CaZn0.01Ti0.99O3 (ceramic, orthorhombic perovskite, nominal composition, oxygen-deficient by unspecified delta) by measurement -> unit cell a = 5.436 Å, b = 7.646 Å, c = 5.383 Å
WAl4 (mC30) by measurement -> unit cell a = 5.272 Å, b = 17.77 Å, c = 5.218 Å
Bi4Te5 (P-3m1) by measurement -> unit cell a = 4.411 Å, c = 54.33 Å
Na3Mn4AlSi8O22(OH)2 (kozulite, 298 K) by measurement -> unit cell a = 9.91 Å, b = 18.11 Å, c = 5.3 Å
Sr2YIrO6 (double perovskite) by measurement -> unit cell a = 8.182 Å
K2ReCl6 (Fm-3m, K2PtCl6 type) by measurement -> unit cell a = 9.84 Å
NaCaPO4 (buchwaldite) by measurement -> unit cell c = 6.737 Å
Bi2Sr2CaCu2O8 (film, 2212) by measurement -> unit cell c = 30.64 Å
CoGa0.5Rh1.5O4 (Fd-3m, spinel, quenched from 1073 K) by measurement -> unit cell a = 8.474 Å
WN (hP2) by measurement -> unit cell a = 2.9 Å
Cd10(PO4)6Cl2 (apatite) by measurement -> unit cell a = 9.633 Å, c = 6.484 Å
LaAlO3 (rhombohedral) by measurement -> unit cell a = 5.364 Å, c = 13.11 Å
Ce2(SO4)3(H2O)5 (monoclinic) by measurement -> unit cell a = 15.764 Å, b = 9.635 Å, c = 10.372 Å
Y (293 K) by measurement -> unit cell a = 3.65 Å, c = 5.73 Å
Eu4As2Te (I-43d, anti-Th3P4 type) by measurement -> unit cell a = 9.453 Å
V3N (hexagonal β) by measurement -> unit cell a = 4.91 Å, c = 4.55 Å
La3Mo4.33Al0.67O14 (La3Mo4SiO14 type) by measurement -> unit cell a = 17.75 Å, b = 5.66 Å, c = 11.07 Å
Mn2CuAl12 (orthorhombic) by measurement -> unit cell b = 24.06 Å, c = 12.48 Å
AgVF6 (powder, tetragonal KNbF6 type) by measurement -> unit cell a = 4.9 Å, c = 9.42 Å
VAl3 (I4/mmm, D0_22 type) by measurement -> unit cell c = 8.322 Å
Al(OH)3 (gibbsite (γ)) by measurement -> unit cell a = 8.64 Å, b = 5.07 Å, c = 9.72 Å
NdNi2B2C (I4/mmm, 298 K) by measurement -> unit cell c = 10.097 Å
SrAl (cubic) by measurement -> unit cell a = 12.76 Å
Ni0.724P0.203Sn0.073 (Fm-3m, C6Cr23 type, composition from microprobe) by measurement -> unit cell a = 11.118 Å